Experimental results

- S (specific gravity of mineral): density (experimental) 2.1 g/cm³
- CuCrSnSe4 (cubic, experimental density): density (experimental) 5.94 g/cm³